Values from experiment

ErAu3 (Pmmn, polycrystal, TiCu3 type, Curie-Weiss fit 200-300 K) by measurement -> Curie-Weiss temperature 23.7 K
Fe2GeO4 by measurement -> Curie-Weiss temperature -15 K
Gd3Ni7B2 (P63/mmc) by measurement -> Curie-Weiss temperature 39.4 K
NiSO4(NH4)2SO4(H2O)6 (Curie-Weiss fit to paramagnetic susceptibility) by measurement -> Curie-Weiss temperature -4 K
Li2MnF6 by measurement -> Curie-Weiss temperature 0 K
FeF2 (tetragonal) by measurement -> Curie-Weiss temperature -117 K
LaMnO3 (nonstoichiometric, 10.4% Mn4+, high-temperature phase) by measurement -> Curie-Weiss temperature 325 K
NaFe3(SO4)2(OH)6 (R-3m, jarosite) by measurement -> Curie-Weiss temperature -825 K